Measured properties

formula & method & transition pressure [GPa] \\
\hline
CaO (Fm-3m, NaCl type, to CsCl type (coordination 6 to 8)) & experiment & 61 \\
ZnSiO3 (C2/c, C2/c clinopyroxene, to P21/c clinopyroxene, from unit-cell discontinuity) & experiment & 1.9 \\
C60 (fcc, to simple cubic (sc) structure, 298 K) & experiment & 0.4 \\
Sb (Sb-II (tetragonal incommensurate host-guest), to Sb-III, cI2-W type (bcc), 298 K) & experiment & 28 \\
GaN (P63mc, wurtzite, to NaCl structure) & experiment & 52 \\
MoS2 (2Hc, to 2Ha stacking, approximate) & experiment & 20 \\
InN (ZnS type, to NaCl or NiAs type (coordination 4 to 6)) & experiment & 12 \\
As (As(III), to body-centred cubic) & experiment & 97 \\
GaSb (F-43m, zincblende, to GaSb-II (beta-tin type)) & experiment & 7.4 \\
Cs (298 K) & experiment & 2.3 \\
KBr (FCC, first shock transition threshold) & experiment & 2.4 \\
KCl (I, to KCl II, 298 K) & experiment & 1.9 \\
KNbO3 (from second to third new high-pressure crystalline phase, 298 K) & experiment & 9 \\
Ge (I41/amd, beta-tin (Ge-II), to simple tetragonal st12 Ge-III, on decompression, approximate) & experiment & 7.5 \\
NiF2 (P42/mnm, rutile, to CaF2 type, coordination 6 to 8) & experiment & 8.5 \\
YH3 (hexagonal, to intermediate phase, onset on compression, in H2, 298 K) & experiment & 9 \\
Cs2Au2I6 (first-order, mixed-valence Au(I)/Au(III) phase to single-valence Au(II) phase; approximate, 300 K) & experiment & 5.5 \\
Ba (Im-3m, bcc, to hcp, 298 K) & experiment & 5.5 \\
CsMnO4 (between modifications II and III, 473 K) & experiment & 3.7 \\
HgTe0.85S0.15 (F-43m, sphalerite, to cinnabar type, onset; phases coexist up to 2.4 GPa) & experiment & 1.6 \\
TiO2 (P42/mnm, rutile, to high-pressure phase, under shock loading, along [110]) & experiment & 17 \\
CuAlO2 (delafossite, to unspecified high-pressure phase) & experiment & 35 \\
CaSi2 (rhombohedral (phase I), to trigonal phase III, approximate) & experiment & 10 \\
ZnSe (to metallic state) & experiment & 13 \\
CeZn (Pm-3m, CsCl type, to oP4-AuCd type, 298 K) & experiment & 2 \\
NaZr2(PO4)3 (R3, R3 high-pressure phase, second transition) & experiment & 6.6 \\
GaPO4 (C2221, powder, low-cristobalite, to high-pressure phase I', no pressure medium) & experiment & 1.6 \\
GeO2 (powder, α-quartz type, to amorphous, under shock loading (non-hydrostatic), approximate onset) & experiment & 7 \\
NaCl (Fm-3m, B1 (rocksalt), to B2 (CsCl) structure) & experiment & 29 \\
Cs (Im-3m, bcc, to face-centred cubic, approximate, from resistivity discontinuity, 298 K) & experiment & 2.4 \\
Bi (III, to Bi IV) & experiment & 7.4 \\
NaF (Fm-3m, B1 (rock-salt), to B2 (CsCl type), 298 K) & experiment & 23 \\